Experimental results

compound & method & unit cell \\
\hline
ZnCO3 (R-3c, calcite type) & experiment & a = 4.652 Å, c = 15.025 Å \\
LaSe2 (monoclinic, monoclinic angle is gamma, unique axis c) & experiment & a = 8.51 Å, b = 8.58 Å, c = 4.25 Å \\
K(H3O)(UO2)(SiO4) (boltwoodite) & experiment & a = 7.073 Å, b = 7.064 Å, c = 6.638 Å \\
Cd2InSe3I (Fm-3m, defect NaCl type, after annealing at 1400 C under 2.5 GPa) & experiment & a = 5.756 Å \\
Al(UO2)3(PO4)2(OH)3(H2O)5.5 (mundite, orthorhombic) & experiment & a = 17.08 Å, b = 30.98 Å, c = 13.76 Å \\
Al5BO9 (298 K) & experiment & a = 5.669 Å, b = 15.005 Å, c = 7.69 Å \\
Fe0.270Ni0.730 (powder, 1937 angstrom scale, probably kX units, 288 K) & experiment & a = 3.549 Å \\
Al(OH)3 (gibbsite) & experiment & a = 8.641 Å, b = 5.07 Å, c = 9.72 Å \\
PbSnS3 (orthorhombic) & experiment & b = 14.052 Å \\
Yb3Sn2S7 (orthorhombic) & experiment & a = 11.4 Å, b = 12.64 Å \\
Al2O3 (ι, orthorhombic) & experiment & b = 7.67 Å \\
Mn3AuN (Pm-3m, Mn4N type, 298 K) & experiment & a = 4.024 Å \\
Zn4V2O9 & experiment & a = 10.488 Å, b = 8.198 Å, c = 9.682 Å \\
TaP (I41md, body-centered tetragonal) & experiment & a = 3.318 Å, c = 11.347 Å \\
ZrV2 (P63/mmc, MgZn2 type (C14)) & experiment & a = 5.288 Å, c = 8.666 Å \\
BaAlF5 (α) & experiment & a = 13.717 Å, b = 5.605 Å, c = 4.933 Å \\
Y2Co3Ge3O12 (garnet) & experiment & a = 12.26 Å \\
CdTiO3 (orthorhombic distorted perovskite, 298 K) & experiment & a = 10.834 Å, c = 7.615 Å \\
TiCu (P4/nmm, TiCu type (B11), Ti-rich side) & experiment & a = 3.11 Å \\
La3Te4 (I-43d, Th3P4 type) & experiment & a = 9.634 Å \\
MgO & experiment & a = 4.22 Å \\
Li4Sr3Nb6O20 (I4/mmm, Ruddlesden-Popper type) & experiment & a = 3.953 Å, c = 26.041 Å \\
AgHgAsS3 (laffittite, alternative monoclinic cell, beta about 119 deg) & experiment & a = 6.567 Å, b = 14.02 Å, c = 6.388 Å \\
TaBr4 (orthorhombic) & experiment & a = 7.143 Å \\
Si3N4 (P63, β) & experiment & a = 7.595 Å, c = 2.902 Å \\
BaTiF5 (I4/m, BaTiF5 type) & experiment & a = 15.091 Å, c = 7.67 Å \\
Co2FeSi (Heusler) & experiment & a = 5.64 Å \\
NdBaSrCu3O6.9 (tetragonal, oxygen content approximate) & experiment & a = 3.865 Å \\
TmTe (Fm-3m, NaCl type) & experiment & a = 6.34 Å \\
SiO2 (low quartz, natural, Herkimer, colorless, 298 K) & experiment & a = 4.913 Å, c = 5.405 Å \\
CaSO4 (anhydrite) & experiment & a = 6.245 Å, b = 6.995 Å, c = 6.993 Å \\
Cu2Fe0.8Zn0.2SnS4 (I-42m, stannite) & experiment & a = 5.449 Å, c = 10.757 Å \\